Experimental results

Experiments find that TmBa2Cu3O7 (nominal O7) has a unit cell of b = 3.882 Å.
Experiments find that K3Si6N5(NH)6 (P4332) has a unit cell of a = 10.789 Å.
Experiments find that GdAlO3 (GdFeO3 type) has a unit cell of a = 5.247 Å, b = 5.304 Å, c = 7.447 Å.
Experiment gives CsFeTiO4 (powder, ABW type, Pc21n setting) a unit cell of a = 9.98 Å, b = 5.805 Å, c = 9.15 Å.
Experiments find that HgAl2Te4 (I-4, defect chalcopyrite, structure assignment uncertain, 298 K) has a unit cell of a = 6.004 Å, c = 12.11 Å.
Experiments find that Tl2Ba2Ca2Cu3O10 (tetragonal cell) has a unit cell of a = 3.85 Å, c = 35.7 Å.
Experiment gives LaMg3 (Fm-3m, BiF3 type) a unit cell of a = 7.48 Å.
Experiment gives ScPdSn (P-62m, Fe2P type) a unit cell of a = 7.471 Å, c = 3.62 Å.
Experiments find that NdSF (P4/nmm, powder, PbFCl type) has a unit cell of c = 6.85 Å.
Experiment gives (ZnS)0.897(CuGaS2)0.103 (F-43m, zincblende) a unit cell of a = 5.397 Å.
Experiments find that CuCl2 (monoclinic) has a unit cell of a = 6.85 Å, b = 3.3 Å.
Experiments find that MgTi2O4 (Fd-3m, spinel, normal spinel) has a unit cell of a = 8.474 Å.
Experiments find that ZrO2 (monoclinic, 298 K) has a unit cell of a = 5.151 Å, b = 5.203 Å, c = 5.315 Å.
Experiments find that Au has a unit cell of a = 4.08 Å.
Experiments find that Co2FeAl (bulk) has a unit cell of a = 5.73 Å.
Experiments find that Gd1.5Y1.5Al2Ga3O12 (Ia-3d, powder, garnet, doped with about 0.2 wt.% Ce, calcined at 850 °C) has a unit cell of a = 12.232 Å.
Experiment gives H2O (ice) a unit cell of a = 4.52 Å, c = 7.37 Å.
Experiments find that SmFeO3 (powder, orthorhombic perovskite, Pbnm setting) has a unit cell of a = 5.401 Å, b = 5.598 Å, c = 7.711 Å.
Experiments find that MgMn1.18Al0.82O4 (spinel, at onset of tetragonal distortion) has a unit cell of a = 8.34 Å.
Experiments find that CaO (lime, cubic) has a unit cell of a = 4.799 Å.
Experiments find that KFeF4 (orthorhombic, 298 K) has a unit cell of b = 3.884 Å.
Experiments find that Ni2Al3 (P-3m1, Ni2Al3 type) has a unit cell of a = 4.036 Å, c = 4.9 Å.
Experiments find that CoO(OH) (P63/mmc, heterogenite-2H) has a unit cell of a = 2.85 Å, c = 8.8 Å.
Experiment gives Na2SO4 (thenardite) a unit cell of a = 5.86 Å, b = 12.31 Å, c = 9.82 Å.
Experiment gives Th0.015Ta0.06W0.94O3 (tetragonal) a unit cell of a = 5.293 Å, c = 3.814 Å.
Experiments find that Lu1.6Ni20.8Cu0.3B6 (Fm-3m, 298 K) has a unit cell of a = 10.633 Å.
Experiments find that Zr6Co16Si7 (Fm-3m, Th6Mn23 type (G phase)) has a unit cell of a = 11.447 Å.
Experiment gives S (β-S8, monoclinic, 297 K) a unit cell of a = 10.926 Å, b = 10.852 Å, c = 10.79 Å.
Experiments find that CdDy2S4 (Fd-3m, spinel) has a unit cell of a = 11.26 Å.
Experiment gives LiZn(H2O)2(BP2O8)(H2O) (hexagonal) a unit cell of c = 15.64 Å.
Experiments find that ErOOH (P-421m, tetragonal) has a unit cell of a = 5.517 Å, c = 5.383 Å.
Experiments find that TlCu2Se2 (I4/mmm) has a unit cell of a = 3.857 Å, c = 14.038 Å.